Reported measurements

Q: What work function has been measured for Zr (Richardson constant, A0 = 330 A/cm2K2)?
A: 4.1 eV.

Task: give the experimental result for C (polycrystal, from Richardson plot).
Answer: work function 4.5 eV